Measured properties

Experiment gives Na2CoFeF7 (monoclinic weberite type (Z = 16), 298 K) a monoclinic angle β of 99.71 °.
Experiments find that Ho2Rh3Ge5 (Lu2Co3Si5 type) has a monoclinic angle β of 91.73 °.
Experiment gives NaN3 (α (monoclinic), ambient pressure, low temperature) a monoclinic angle β of 107.54 °.
Experiment gives Cd3(PO4)2 (β') a monoclinic angle β of 120.8 °.
Experiments find that FeSO4(H2O) (szomolnokite) has a monoclinic angle β of 115.9 °.
Experiment gives KMg3AlSi3O10F2 (fluorophlogopite, 973 K) a monoclinic angle β of 100 °.
Experiment gives Al6(AsO4)3(OH)9(H2O)13 (penberthycroftite) a monoclinic angle β of 94.19 °.
Experiment gives Li3V2(PO4)3 (monoclinic) a monoclinic angle β of 90.452 °.
Experiments find that Ca3Al2SO4(OH)2F8(H2O)2 (creedite) has a monoclinic angle β of 94.4 °.
Experiment gives Zn(HSeO3)2(H2O)4 a monoclinic angle β of 126.79 °.
Experiments find that Fe2(SeO3)3(H2O)6 (mandarinoite) has a monoclinic angle β of 98.27 °.
Experiments find that BaPbO3 (ceramic, perovskite, pseudo-monoclinic cell, pseudo-monoclinic perovskite subcell, a = c, 293 K) has a monoclinic angle β of 90.32 °.